Laboratory data

[experimental] Hf (α, for Co, 1106 to 1798 K): diffusion prefactor D0 = 0.0053 cm²/s
[experimental] InSb (for Hg, 698 to 773 K): diffusion prefactor D0 = 4e-06 cm²/s